{"formula": "CrFeCoNi (polycrystal, fcc)", "source": "measured", "density [g/cm³]": 8.229}
{"formula": "KCl (Fm-3m, NaCl type)", "source": "measured", "density [g/cm³]": 1.99}
{"formula": "Ta (Im-3m, bcc, 293 K)", "source": "measured", "density [g/cm³]": 16.62}
{"formula": "SiO2 (low tridymite (orthorhombic))", "source": "measured", "density [g/cm³]": 2.27}
{"formula": "Al2SiO5 (andalusite, specific gravity)", "source": "measured", "density [g/cm³]": 3.17}
{"formula": "Cu12Sb4S13 (I-43m, tetrahedrite, calculated from X-ray cell)", "source": "measured", "density [g/cm³]": 4.99}
{"formula": "CdIn2Te4 (I-4, defect chalcopyrite)", "source": "measured", "density [g/cm³]": 5.9}
{"formula": "W (lattice density)", "source": "measured", "density [g/cm³]": 19.3}
{"formula": "UB2 (hexagonal)", "source": "measured", "density [g/cm³]": 12.8}
{"formula": "TiC (cubic, 293 K)", "source": "measured", "density [g/cm³]": 4.93}
{"formula": "SbCl3 (listed as specific gravity)", "source": "measured", "density [g/cm³]": 3.14}
{"formula": "UO2 (cubic)", "source": "measured", "density [g/cm³]": 10.96}